Experiment gives Nd (enthalpy of atomisation at 298.15 K, 298.15 K) a cohesive energy of 328 kJ/mol.

Experiment gives As (standard enthalpy of atomisation, 298 K) a cohesive energy of 303 kJ/mol.

Experiment gives Y (standard enthalpy of atomisation) a cohesive energy of 425 kJ/mol.

Experiments find that Ir (0 K) has a cohesive energy of 664 kJ/mol.

Experiments find that Ni (sublimation enthalpy) has a cohesive energy of 422 kJ/mol.

Experiments find that P (atomisation enthalpy) has a cohesive energy of 315 kJ/mol.

Experiments find that Tl (P63/mmc, hcp, sublimation enthalpy) has a cohesive energy of 182 kJ/mol.

Experiments find that Rh (heat of atomization) has a cohesive energy of 557 kJ/mol.

Experiment gives Pt (heat of atomization at 298 K, 298 K) a cohesive energy of 566 kJ/mol.

Experiments find that Ge (standard enthalpy of atomisation, 298 K) has a cohesive energy of 375 kJ/mol.

Experiments find that Be (heat of sublimation at 0 K, 0 K) has a cohesive energy of 321 kJ/mol.

Experiment gives Al (sublimation enthalpy to atoms) a cohesive energy of 331 kJ/mol.

Experiments find that Na (enthalpy of atomisation at 298.15 K, 298.15 K) has a cohesive energy of 107 kJ/mol.

Experiments find that Hf (atomisation enthalpy at 25 C, 298 K) has a cohesive energy of 619 kJ/mol.

Experiments find that Rh (enthalpy of atomisation) has a cohesive energy of 553 kJ/mol.

Experiments find that Fe (standard sublimation enthalpy, not 0 K) has a cohesive energy of 416 kJ/mol.

Experiments find that K (enthalpy of sublimation) has a cohesive energy of 90 kJ/mol.

Experiment gives Na (enthalpy of atomization at 298 K, 298 K) a cohesive energy of 109 kJ/mol.

Experiment gives K (heat of sublimation at 25 C, 298 K) a cohesive energy of 90 kJ/mol.

Experiments find that Tb has a cohesive energy of 391 kJ/mol.

Experiment gives Sn (standard atomisation enthalpy at 298 K, 298.15 K) a cohesive energy of 301 kJ/mol.

Experiments find that Mg (standard enthalpy of atomization, not 0 K) has a cohesive energy of 146 kJ/mol.

Experiments find that BaSO4 (standard enthalpy of atomisation, 298 K) has a cohesive energy of 2930 kJ/mol.

Experiment gives Mn2O3 (298 K) a cohesive energy of 2270 kJ/mol.

Experiment gives Pt (atomisation enthalpy at 298 K, 298 K) a cohesive energy of 566 kJ/mol.

Experiments find that Ba (enthalpy of atomisation) has a cohesive energy of 180 kJ/mol.

Experiments find that Ni (enthalpy of atomisation at 298 K, from standard state, 298 K) has a cohesive energy of 430 kJ/mol.

Experiment gives ZnS (standard enthalpy of atomisation at 298 K, 298 K) a cohesive energy of 616 kJ/mol.

Experiments find that Hf (atomisation enthalpy) has a cohesive energy of 619 kJ/mol.

Experiment gives W (enthalpy of atomization) a cohesive energy of 860 kJ/mol.

Experiment gives Co (standard atomization enthalpy) a cohesive energy of 427 kJ/mol.

Experiments find that Nb (sublimation enthalpy at 298 K, 298 K) has a cohesive energy of 722 kJ/mol.